| composition | bond length [Å], measured |
|---|---|
| GaN (four-coordinate structure, for Ga-N) | 1.95 |